Laboratory data

KCl0.402Br0.598 (298 K) was studied experimentally, and its elastic constant C11 equals 36.3 GPa.